Reported measurements

Mn7SiO12 (braunite) was studied experimentally, and its density equals 4.8 g/cm³.